AgAuTe4 (sylvanite, interlayer Te-Te bond, for Te-Te) by measurement -> bond length 2.82 Å
Mg5(CO3)4(OH)2(H2O)4 (P21/c, hydromagnesite, average around second independent Mg site, for Mg-O) by measurement -> bond length 2.04 Å
Na4Sn2Ge4O12(OH)4 (P-1, shortest at Na(2) site, for Na-O) by measurement -> bond length 2.309 Å
Te (within chains, for Te-Te) by measurement -> bond length 2.84 Å
YbI2 (P-3m1, CdI2 type, for Yb-I) by measurement -> bond length 3.12 Å
CoF2 (rutile type, other two of the six M-X bonds, for Co-F) by measurement -> bond length 2.015 Å
BaO (Fm-3m, rock-salt, for Ba-O) by measurement -> bond length 2.75 Å
IrAs2 (P21/c, arsenopyrite type, for As-As, 298 K) by measurement -> bond length 2.48 Å
MnFe2O4 (Fd-3m, spinel, tetrahedral A site, mixed cation occupancy, for (Mn,Fe)-O) by measurement -> bond length 2.014 Å
NaCl (Fm-3m, halite, for Na-Cl) by measurement -> bond length 2.819 Å
RbMnCl3(H2O)2 (β, water H2O(1), second H, for O-H) by measurement -> bond length 0.9 Å
Am(IO3)3 (P21/c, Type I, average over iodate groups, for I-O) by measurement -> bond length 1.797 Å